Experimental results

[experimental] RbF (Fm-3m, rock salt, isothermal, from single-crystal constants, 295 K): bulk modulus = 26.65 GPa
[experimental] MgSiO3 (Pnma, polycrystal, perovskite, isothermal, K' assumed 3-5, 298 K): bulk modulus = 258 GPa
[experimental] KZnF3 (Pm-3m, cubic perovskite, adiabatic, from single-crystal elastic constants, 295 K): bulk modulus = 79.97 GPa
[experimental] MnO2 (polycrystal, adiabatic, Birch-Murnaghan fit, initial density 4.31 g/cm3): bulk modulus = 340 GPa